By experiment, one obtains for MnS (α) a microindentation hardness of 170 kgf/mm².

By experiment, one obtains for USi3 (cubic) a microindentation hardness of 445 kgf/mm².